Cu₂O
Band gap: 2.1 eV

Cu₃YSe₃
Band gap: 0.88 eV